Experimental results

W (3000 K) by measurement -> resistivity 92.6 μΩ cm
Cu0.805Zn0.195 (polycrystal, 350 K) by measurement -> resistivity 5.71 μΩ cm
W (Im-3m, bcc) by measurement -> resistivity 5.52 μΩ cm
NbSi2 (film, depends strongly on preparation) by measurement -> resistivity 100 μΩ cm
Ni80Cr20 (fcc, nominal composition, probably weight percent, 298 K) by measurement -> resistivity 110 μΩ cm
Pr (P63/mmc, polycrystal, α, double hexagonal close-packed, 296 K) by measurement -> resistivity 67 μΩ cm
NiGe (film, germanide formed on Ge at 300-500 C) by measurement -> resistivity 16 μΩ cm
Ti4O7 by measurement -> resistivity 6000 μΩ cm
Nb0.2W0.8 (arc-cast) by measurement -> resistivity 28 μΩ cm
Ti (polycrystal, 150 K) by measurement -> resistivity 16.7 μΩ cm
Cu (conductivity, standard annealed, 293 K) by measurement -> resistivity 1.72 μΩ cm
Ba (291 K) by measurement -> resistivity 40 μΩ cm
Ga (solid at melting point, approximate, along c, 303 K) by measurement -> resistivity 56 μΩ cm
Au0.982Pd0.018 (273 K) by measurement -> resistivity 2.69 μΩ cm
Cu (conductivity, phonon-limited (ideal) part, 300 K) by measurement -> resistivity 1.7 μΩ cm
Ti (film) by measurement -> resistivity 41 μΩ cm